Measured properties

K2Sn2S5 (monoclinic) was studied experimentally, and its monoclinic angle β equals 108.35 °.

B2Se3 (B2S3 type, monoclinic, converted from measured pseudo-orthorhombic cell) was studied experimentally, and its monoclinic angle β equals 95.99 °.

K0.89Na0.11AlSi3O8 (low-temperature monoclinic alkali feldspar, natural sample) was studied experimentally, and its monoclinic angle β equals 116.08 °.

Cu2P4O12 (cyclotetraphosphate, monoclinic C2/c) was studied experimentally, and its monoclinic angle β equals 118.58 °.

As measured, TlDySe2 (monoclinic) is found to have a monoclinic angle β of 110 °.

Cu3(CO3)2(OH)2 (azurite) was studied experimentally, and its monoclinic angle β equals 92.4 °.

Cs2GaP3O10 (monoclinic) was studied experimentally, and its monoclinic angle β equals 94.97 °.

As measured, KLuP2O7 (NaFeP2O7 (I) type) is found to have a monoclinic angle β of 106.65 °.

As measured, Pb3(SeO4)(TeO3)2 (monoclinic) is found to have a monoclinic angle β of 107.6 °.

Cs(VO)Al(PO4)2(H2O) was studied experimentally, and its monoclinic angle β equals 105.98 °.

As measured, Ba2Cu(PO3)6 is found to have a monoclinic angle β of 97.96 °.

As measured, CaSiO3 (wollastonite-2M) is found to have a monoclinic angle β of 95.3 °.